Measured properties

When Ni (dilute, for Cu) is measured, the activation energy of diffusion is 255 kJ/mol.
When Fe0.92Si0.08 (α, chemical diffusion, for Si, 1073 to 1673 K) is measured, the activation energy of diffusion is 248.9 kJ/mol.